Laboratory data

formula & method & unit cell \\
\hline
PbTiO3 (tetragonal perovskite) & experiment & a = 3.903 Å, c = 4.152 Å \\
Pb6Bi2S9 (heyrovskyite) & experiment & c = 4.131 Å \\
Nd3S4 (I-43d, Th3P4 type) & experiment & a = 8.541 Å \\
Cd10P15Pd75 (P4/mmm, powder, TlAsPd5 type) & experiment & a = 3.984 Å, c = 6.982 Å \\
ThGe2 (α, tetragonal) & experiment & a = 4.106 Å, c = 14.193 Å \\
Be2CuGe (Fd-3m, MgCu2 type, cast alloy) & experiment & a = 6.018 Å \\
Y0.5Lu0.5Ba2Cu3O7 (ceramic, oxygen content 7-delta, 298 K) & experiment & a = 3.813 Å, b = 3.879 Å, c = 11.684 Å \\
LiBH4 (orthorhombic, 298 K) & experiment & a = 7.18 Å, b = 4.43 Å, c = 6.8 Å \\
GeBr2 & experiment & a = 11.68 Å, b = 9.12 Å, c = 7.02 Å \\
Fe9S10 (pyrrhotite-5C, hexagonal) & experiment & a = 6.888 Å, c = 28.67 Å \\
EuB6 (Pm-3m, CaB6 type) & experiment & a = 4.182 Å \\
Re (P63/mmc, hcp, 300 K) & experiment & a = 2.761 Å, c = 4.457 Å \\
CuSmP2 (I4/mmm, powder, SrZnBi2 type) & experiment & a = 3.839 Å, c = 19.431 Å \\
MoB2 (R-3m) & experiment & a = 3.015 Å, c = 20.971 Å \\
PuSi1.5 (P6/mmm, AlB2 type) & experiment & a = 3.884 Å, c = 4.082 Å \\
ZrSiO4 (I41/amd, zircon, 298 K) & experiment & a = 6.604 Å, c = 5.979 Å \\
ZnSO4(H2O)7 (goslarite) & experiment & a = 11.87 Å, b = 12.02 Å, c = 6.84 Å \\
Mg3(PO4)2 (farringtonite) & experiment & a = 7.599 Å, b = 8.235 Å, c = 5.076 Å \\
Mn2SiO4 (tephroite) & experiment & a = 4.897 Å, b = 10.59 Å, c = 6.25 Å \\
GaIr (Pm-3m, CsCl type) & experiment & a = 3.004 Å \\
SiO2 (β-quartz) & experiment & a = 5 Å, c = 5.5 Å \\
SnO (P4/nmm, tetragonal PbO (B10) type) & experiment & a = 3.804 Å, c = 4.826 Å \\
Th3Ge2 (tetragonal) & experiment & a = 7.971 Å, c = 4.17 Å \\
Ni0.375Fe0.75Mn1.875O4 (spinel) & experiment & a = 8.46 Å \\